Laboratory data

## Zn(ClO4)2(H2O)6 (orthorhombic)
Measured results
unit cell: a = 7.76 Å, b = 13.44 Å, c = 5.2 Å

## Mn (Fm-3m, γ, fcc)
Measured results
unit cell: a = 3.86 Å

## Mo (film, stressed film sputtered at 0.35 Pa, from out-of-plane (110) spacing)
Measured results
unit cell: a = 3.15 Å

## Bi12TiO20 (I23, γ, bcc sillenite)
Measured results
unit cell: a = 10.18 Å

## B18H22 (iso-B18H22, monoclinic)
Measured results
unit cell: a = 9.2 Å, b = 13.18 Å, c = 12.52 Å

## Lu(Ti0.5Mo0.5)O4 (I41/a, scheelite)
Measured results
unit cell: a = 5.04 Å, c = 10.96 Å

## InN
Measured results
unit cell: c = 5.71 Å

## UO2Mo2O7(H2O)3 (iriginite)
Measured results
unit cell: b = 12.87 Å

## PtS2 (P-3m1, CdI2 type)
Measured results
unit cell: a = 3.55 Å

## Sr2FeO3F (P4/nmm)
Measured results
unit cell: a = 3.87 Å, c = 13.18 Å

## AgInGeSe4 (orthorhombic)
Measured results
unit cell: c = 6.5 Å

## B4C (polycrystal, hexagonal axes, slightly boron-rich)
Measured results
unit cell: a = 5.61 Å, c = 12 Å